Sodium nitrite is known to have a band gap of approximately 3.14 eV.

The valence and conduction bands of tritin tetranitride (Sn3N4) are separated by 1.55 eV.